Reported measurements

Ca2Al(OH)6Cl0.5(SO4)0.25(H2O)2.5 (R-3, Kuzel's salt) by measurement -> density 2.01 g/cm³